composition, source, heat of fusion [kcal/mol]
"NO (solid, triple point)", measured, 0.55
As2O3 (claudetite), measured, 4.4